Laboratory data

[measured] Ba3ZnTa2O9 (ceramic, at microwave frequencies): static permittivity = 28
[measured] NaCl (low audio frequency, 298 K): static permittivity = 5.9
[measured] Zr0.65Ti0.35O2 (amorphous, film, at 1 MHz, CVD film on Si): static permittivity = 47
[measured] (Ni0.333Nb0.667)0.5Ti0.5O2 (ceramic, microwave frequency): static permittivity = 83.1
[measured] Ca5NbTaTiO12 (ceramic, microwave frequency): static permittivity = 43
[measured] Pb0.91La0.09(Zr0.65Ti0.35)0.9775O3 (film, epitaxial sputtered film, nominal composition): static permittivity = 710
[measured] ZnO: static permittivity = 8.66
[measured] Ba0.75Sr0.25TiO3 (film, 60 nm thick film, Pt electrodes): static permittivity = 400
[measured] Na0.5K0.5NbO3 (ceramic, piezoelectric ceramic, constant stress): static permittivity = 496
[measured] Gd2Zr2O7 (Fd-3m, pyrochlore): static permittivity = 33
[measured] Ba4(La0.5Sm0.5)9.333Ti18O54 (ceramic, at 3.8 GHz): static permittivity = 86.9
[measured] (Mg0.6Zn0.4)0.95Co0.05TiO3 (ceramic, rhombohedral, at microwave frequencies): static permittivity = 19.6
[measured] AsCl3 (223 K): static permittivity = 3.6
[measured] PbNb2O6 (ceramic, poled piezoelectric ceramic, eps33 along poling axis): static permittivity = 225
[measured] ClO2 (solid): static permittivity = 7
[measured] Ca(Yb0.5Ta0.5)O3 (ceramic, perovskite, microwave frequency): static permittivity = 26
[measured] K0.472625Na0.472625Li0.04975Ba0.005Nb0.94525Sb0.04975Ti0.005O3 (ceramic, at 10 kHz): static permittivity = 1100
[measured] Li2SO4(H2O) (eps33, constant stress): static permittivity = 6.5
[measured] ZrSiO4 (I41/amd, zircon, at 75 cm wavelength (about 400 MHz), in the basal plane): static permittivity = 12.8
[measured] BeO (ceramic, purity > 99%): static permittivity = 6.5
[measured] TiO2 (ceramic, rutile, at microwave frequency): static permittivity = 104
[measured] ZrSiO4 (I41/amd, zircon, at high radio frequency, in the basal plane): static permittivity = 12.8
[measured] Se (amorphous, at 400 MHz): static permittivity = 6.6
[measured] RbCl0.5Br0.5 (Fm-3m, NaCl structure): static permittivity = 5.18